compound, source, Schottky barrier for electrons [eV]
"GaAs (sputtered contact, as-deposited, heavily doped n-type, with Mo, 298 K)", measured, 0.98
"GaAs (n-type, 3.0 ML Ga interlayer, with Sb)", measured, 1.01